Experimental results

composition & method & magnetic order \\
\hline
Mn3.7Au0.3N (film) & experiment & ferromagnetic \\
MnIr & experiment & antiferromagnetic \\
Fe2O3 (α, bulk) & experiment & antiferromagnetic \\
CrAu4 (I4/m, Ni4Mo type, ordered) & experiment & antiferromagnetic \\
TbMnO3 (orthorhombic) & experiment & antiferromagnetic \\
Er0.4Ho0.6Rh4B4 (reentrant superconductor, zero field) & experiment & ferromagnetic \\
CoO (face-centred cubic) & experiment & antiferromagnetic \\
NdP (Fm-3m, cubic) & experiment & antiferromagnetic \\